As measured, UO2 is found to have a melting point of 2875 °C.
KN(NO2)2 was studied experimentally, and its melting point equals 128 °C.
MgO (cubic) was studied experimentally, and its melting point equals 2850 °C.
As measured, K2PO3(H2O)4 is found to have a melting point of 40 °C.
Sb2Sn3 (incongruent, peritectic) was studied experimentally, and its melting point equals 324 °C.
As measured, ScN is found to have a melting point of 2650 °C.
SrS (cubic) was studied experimentally, and its melting point equals 2227 °C.
As measured, CsCl is found to have a melting point of 629 °C.
As measured, As (triple point, above 1 atm) is found to have a melting point of 817 °C.
As measured, HClO4(H2O)2 (solid) is found to have a melting point of -17.8 °C.
As measured, YVO4 is found to have a melting point of 1810 °C.
As measured, Mo is found to have a melting point of 2633 °C.
As measured, La2O3 is found to have a melting point of 2280 °C.
As measured, PbBi2S4 (incongruent) is found to have a melting point of 725 °C.
As measured, Rh (fcc) is found to have a melting point of 1963 °C.
SbI3 (trigonal) was studied experimentally, and its melting point equals 170.8 °C.